CaTiSiO5 (titanite) was studied experimentally, and its density equals 3.51 g/cm³. As measured, InAs2S3Se (calculated from X-ray cell) is found to have a density of 4.93 g/cm³. Ca2SiO4 (larnite, 298 K) was studied experimentally, and its density equals 3.338 g/cm³. LiH (isotopically enriched, 95% 6Li, 298 K) was studied experimentally, and its density equals 0.6891 g/cm³. As measured, Cs (293 K) is found to have a density of 1.87 g/cm³. As measured, In0.9818Ga0.0182 (I4/mmm, A6) is found to have a density of 7.29 g/cm³. As measured, Pt (cast and hammered, 298 K) is found to have a density of 21.5 g/cm³. Pt (annealed, 298 K) was studied experimentally, and its density equals 21.45 g/cm³.